Values from experiment

Mo0.97Re0.03Si2 (I4/mmm, (110) face, C11b, nominal composition) | experimental | stacking-fault energy 0.38 J/m²
Zn (intrinsic fault, 298 K) | experimental | stacking-fault energy 0.14 J/m²
Co (P63/mmc, hcp (ε), 643 K) | experimental | stacking-fault energy 0.021 J/m²
ZnSe (F-43m, zincblende) | experimental | stacking-fault energy 0.013 J/m²